Al2O3 (trigonal, 300 K) by measurement -> unit cell a = 4.759 Å, c = 12.991 Å
PrBe13 (Fm-3c, NaZn13 type) by measurement -> unit cell a = 10.367 Å
SrZrO3 (perovskite) by measurement -> unit cell a = 4.101 Å
Si3N4 (β (hexagonal)) by measurement -> unit cell a = 7.586 Å, c = 2.902 Å
Na4TiZr2O4(CO3)4 (sabinaite) by measurement -> unit cell a = 10.171 Å, b = 6.623 Å, c = 17.976 Å
GeO2 (α, quartz type (C8)) by measurement -> unit cell a = 4.99 Å, c = 5.65 Å
ScAg2 (I4/mmm, MoSi2 type) by measurement -> unit cell a = 3.519 Å, c = 8.992 Å
LiNbO3 (R3c, rhombohedral perovskite) by measurement -> unit cell a = 5.138 Å, c = 13.848 Å
YH2 (Fm-3m, fluorite, 298 K) by measurement -> unit cell a = 5.207 Å
Fe2O3 (maghemite, nanocrystalline porous pellet) by measurement -> unit cell a = 8.35 Å
Ca3PI3 (I4132) by measurement -> unit cell a = 12.315 Å
HoCoAl (P63/mmc, MgZn2 type) by measurement -> unit cell a = 5.336 Å, c = 8.487 Å